Reported measurements

Pr2O3 (298 K) by measurement -> heat capacity 117.4 J/(mol K)
AlO(OH) (Pnma, diaspore, 298 K) by measurement -> heat capacity 53.3 J/(mol K)
Na2HPO4(H2O)12 (298 K) by measurement -> heat capacity 557 J/(mol K)
Cu (mean over the temperature range, 273 to 373 K) by measurement -> heat capacity 25 J/(mol K)
Fe3O4 (Fd-3m, magnetite, 298 K) by measurement -> heat capacity 152.5 J/(mol K)
MnS (alabandite, 298 K) by measurement -> heat capacity 49.96 J/(mol K)
C (Fd-3m, diamond, 284 K) by measurement -> heat capacity 5.68 J/(mol K)
LiB3O5 (298 K) by measurement -> heat capacity 126.5 J/(mol K)
Co (298 K) by measurement -> heat capacity 24.81 J/(mol K)
Ca (298 K) by measurement -> heat capacity 26.2 J/(mol K)
InAs (273 K) by measurement -> heat capacity 47.6 J/(mol K)
Pu (monoclinic, 298 K) by measurement -> heat capacity 34.2 J/(mol K)